## Pb (ideal, residual resistivity subtracted, 80 K)
Measured results
resistivity: 4.97 μΩ cm

## Cu0.902Zn0.098 (α (fcc), 90-10 brass by weight, annealed, 293 K)
Measured results
resistivity: 3.9 μΩ cm

## Ag0.247Pd0.753 (400 K)
Measured results
resistivity: 38.8 μΩ cm

## Cu (electrical conductivity)
Measured results
resistivity: 1.678 μΩ cm

## RuO2 (film, biaxially textured (h00) film deposited at 700 C on IBAD-YSZ/SiO2/Si, 298 K)
Measured results
resistivity: 37 μΩ cm

## Cu0.951Zn0.049 (Fm-3m, α (fcc))
Measured results
resistivity: 3.1 μΩ cm

## Al0.8902Mg0.1098 (293 K)
Measured results
resistivity: 7.76 μΩ cm

## Mo0.819Re0.181 (1173 K)
Measured results
resistivity: 48.5 μΩ cm

## Ni0.488Fe0.512 (50 wt% Ni permalloy, textured, 298 K)
Measured results
resistivity: 40 μΩ cm

## Al0.994Cu0.006 (polycrystal, solid solution, quenched from 500 C solution treatment, 293 K)
Measured results
resistivity: 3.17 μΩ cm

## MoSi2 (film, cosputtered alloy film)
Measured results
resistivity: 100 μΩ cm

## Ag0.5Pd0.5 (293 K)
Measured results
resistivity: 32.3 μΩ cm

## TaC (ceramic, hot-pressed or sintered, 298 K)
Measured results
resistivity: 20 μΩ cm

## W (500 K)
Measured results
resistivity: 11 μΩ cm

## Pt (99.999% pure, annealed, residual resistivity ratio 100, 800 K)
Measured results
resistivity: 29 μΩ cm

## Pt0.900W0.100 (nominal 9.5 wt% W alloy)
Measured results
resistivity: 76 μΩ cm

## Mo (given as electrical conductivity)
Measured results
resistivity: 5.26 μΩ cm

## Pb (conductivity, cable sheath lead, 293 K)
Measured results
resistivity: 21.4 μΩ cm

## Cu0.955Mn0.045 (373 K)
Measured results
resistivity: 15.8 μΩ cm

## W (ideally pure element, intrinsic part, 80 K)
Measured results
resistivity: 0.6 μΩ cm

## Ni0.76Al0.24 (300 K)
Measured results
resistivity: 51.3 μΩ cm

## Cs (solid at melting point, 301.55 K)
Measured results
resistivity: 21.16 μΩ cm

## Fe (nominal value of certified reference material, 293 K)
Measured results
resistivity: 10 μΩ cm

## Ce (fcc)
Measured results
resistivity: 76.9 μΩ cm

## Ho (electrical conductivity, 298 K)
Measured results
resistivity: 90.9 μΩ cm

## Cu (293 K)
Measured results
resistivity: 1.77 μΩ cm

## Ca (electrical conductivity, 293 K)
Measured results
resistivity: 3.45 μΩ cm

## Cs (80 K)
Measured results
resistivity: 4.16 μΩ cm

## Au (bulk)
Measured results
resistivity: 2.38 μΩ cm

## Pb (cubic, purest metal, from measured resistivity-temperature coefficient product, 273 K)
Measured results
resistivity: 19.3 μΩ cm

## Cu (electrical conductivity of pure copper)
Measured results
resistivity: 1.64 μΩ cm

## Sm (polycrystal, α, 298 K)
Measured results
resistivity: 94 μΩ cm